{"formula": "InP (at 1306 nm)", "source": "measured", "refractive index": 3.2}